{"formula": "Al(OH)3 (polycrystal, gibbsite, 298 K)", "source": "measured", "thermal conductivity [W/(m K)]": 2.6}
{"formula": "K (solid at melting point, 337 K)", "source": "measured", "thermal conductivity [W/(m K)]": 98.5}
{"formula": "Be3Al2Si6O18 (P6/mcc, beryl, natural aquamarine, along c, 422 K)", "source": "measured", "thermal conductivity [W/(m K)]": 5.4}
{"formula": "Al (99.75% pure, 773 K)", "source": "measured", "thermal conductivity [W/(m K)]": 209}
{"formula": "Nb2AlC (211 MAX phase, 1300 K)", "source": "measured", "thermal conductivity [W/(m K)]": 27}
{"formula": "Al2O3 (ceramic, 99.5% pure, average of commercial products, 298 K)", "source": "measured", "thermal conductivity [W/(m K)]": 29}
{"formula": "YAlO3 (along a, 101 K)", "source": "measured", "thermal conductivity [W/(m K)]": 64.9}
{"formula": "Mo (Im-3m, bcc, 811 K)", "source": "measured", "thermal conductivity [W/(m K)]": 115}
{"formula": "Al2O3 (dense, approximate)", "source": "measured", "thermal conductivity [W/(m K)]": 34.6}
{"formula": "TiO2 (773 K)", "source": "measured", "thermal conductivity [W/(m K)]": 3.8}
{"formula": "U0.8Pu0.2O1.97 (873 K)", "source": "measured", "thermal conductivity [W/(m K)]": 3.3}
{"formula": "Ti2SC (lattice part, Wiedemann-Franz electronic part subtracted, 298 K)", "source": "measured", "thermal conductivity [W/(m K)]": 30}